PbSe (77 K) was studied experimentally, and its electron mobility equals 3 m²/(V s). As measured, PbS (highest observed, 300 K) is found to have an electron mobility of 0.06 m²/(V s). As measured, Ge (approximate, 300 K) is found to have an electron mobility of 0.45 m²/(V s). InAs (approximate, 298 K) was studied experimentally, and its electron mobility equals 3 m²/(V s). Bi2Te3 (hexagonal layered) was studied experimentally, and its electron mobility equals 0.11 m²/(V s). Ge (n-type, resistivity 0.1 ohm m, Hall) was studied experimentally, and its electron mobility equals 0.36 m²/(V s). Pb0.78Sn0.22Te (n-type, doped with 0.8 at.% In, Hall, 77 K) was studied experimentally, and its electron mobility equals 1 m²/(V s). As measured, Pb0.905Ge0.07Cr0.025Te (3.1e+18 carriers per cm³, n-type, Cr-doped, Hall, 4.2 K) is found to have an electron mobility of 0.49 m²/(V s). As measured, GaAs is found to have an electron mobility of 0.79 m²/(V s). InAs0.54Sb0.46 (polycrystal, n-type, 273 K) was studied experimentally, and its electron mobility equals 3.2 m²/(V s). Hg0.85Mn0.15Te (80 K) was studied experimentally, and its electron mobility equals 25 m²/(V s). Pb0.93Ge0.05Cr0.02Te (6.8e+18 carriers per cm³, n-type, Cr-doped, Hall, 4.2 K) was studied experimentally, and its electron mobility equals 1.1 m²/(V s).